Task: give the experimental result for TiNb2O7.
Answer: melting point 1483 °C

Task: give the experimental result for CdTe (under 0.23 atm vapour pressure).
Answer: melting point 1092 °C

Task: give the experimental result for Bi2Se3.
Answer: melting point 700 °C

Q: What melting point has been measured for Cr2O3 (approximate)?
A: 2435 °C.

Task: give the experimental result for Ga (C2/c, β).
Answer: melting point -16.3 °C

Task: give the experimental result for OsO4 (yellow form).
Answer: melting point 41.5 °C

Q: What melting point has been measured for Si (preferred value; reported values spread 1396-1430 C)?
A: 1420 °C.

Task: give the experimental result for Rh3Si4 (incongruent (peritectic)).
Answer: melting point 1040 °C

Q: What melting point has been measured for CaAl4O7 (monoclinic, incongruent)?
A: 1762 °C.

Task: give the experimental result for LiNa2Be2F7 (congruent).
Answer: melting point 355 °C

Q: What melting point has been measured for CaB6?
A: 2235 °C.

Q: What melting point has been measured for Fe3P (with decomposition)?
A: 1166 °C.

Task: give the experimental result for Ta2Be17.
Answer: melting point 1980 °C

Q: What melting point has been measured for P(CN)3?
A: 200 °C.

Task: give the experimental result for HfC (face-centered cubic).
Answer: melting point 3900 °C

Q: What melting point has been measured for V3Si (Pm-3n, A15, congruent, at 24.5 at.% Si)?
A: 1925 °C.